By experiment, one obtains for NaAlSi2O6(H2O) (at 589 nm, analcite, anomalous, natural sample) a birefringence of 0.0027.